Measured properties

As measured, Sn (film, maximum reported for thin films) is found to have a superconducting temperature of 6 K. As measured, Nb2.5SnTa0.5 (Pm-3n, A15) is found to have a superconducting temperature of 17.6 K. As measured, Ir2Sc (Fd-3m, C15) is found to have a superconducting temperature of 1.03 K. As measured, Bi2Sr2CaCu2O8 (2212, zero resistance, oxygen content nominal) is found to have a superconducting temperature of 80 K. As measured, RhTa3 (Pm-3n, A15) is found to have a superconducting temperature of 10 K. As measured, TaC (Fm-3m, NaCl type) is found to have a superconducting temperature of 10.2 K. La76Au24 (amorphous, melt-quenched metallic glass) was studied experimentally, and its superconducting temperature equals 3.3 K. As measured, PbMo6S8 (highest reported) is found to have a superconducting temperature of 14.7 K. As measured, Rh0.53Se0.47 (C2, cubic) is found to have a superconducting temperature of 6 K. TaN (Fm-3m, B1) was studied experimentally, and its superconducting temperature equals 13 K. As measured, Tl0.5Pb0.5Sr2Ca2Cu3O9 (P4/mmm, tetragonal) is found to have a superconducting temperature of 118 K. Hg (rhombohedral) was studied experimentally, and its superconducting temperature equals 4.152 K.